{"formula": "Zr (for Li, 1048 to 1123 K)", "source": "measured", "diffusion prefactor D0 [cm²/s]": 0.73}